Y3Ru4Ge13 is a metal (E_g = 0 eV). Another example is GeO2 (rutile), with a gap of around 4.68 eV.